Laboratory data

CaBr2(H2O)6 (298 K) by measurement -> formation enthalpy -599 kcal/mol
Na3PO4 (298 K) by measurement -> formation enthalpy -457 kcal/mol